Laboratory data

compound & method & unit cell \\
\hline
Sr(NH4)P3O9(H2O)4 & experiment & a = 9.144 Å, b = 15.31 Å, c = 8.182 Å \\
YH0.19 (300 K) & experiment & a = 3.664 Å, c = 5.79 Å \\
NaNbO3 (P, orthorhombic, synthetic) & experiment & a = 5.566 Å, b = 15.52 Å, c = 5.506 Å \\
EuP5O14 (monoclinic I) & experiment & a = 8.74 Å, b = 8.93 Å, c = 12.95 Å \\
SrNa2P4O12 (P4/nbm, tetragonal) & experiment & a = 9.838 Å, c = 5.003 Å \\
MgMn2O4 (tetragonally distorted spinel) & experiment & c = 9.31 Å \\
Co (P63/mmc, alpha, hcp, 298 K) & experiment & a = 2.512 Å \\
FeS (P63/mmc, NiAs type) & experiment & a = 3.438 Å, c = 5.88 Å \\